Table 3. Band-gap energy of some solids
Material	Eg (eV)
NaCu₅S₃	0.49
SbSBr	2.22
BaZnSnS₄	3.25
KInSnS₄	2.3